Values from experiment

NbO2 (I41/a, low-temperature tetragonal (distorted rutile), Nb(2)-O(2'), for Nb-O) | measured | bond length 2.1 Å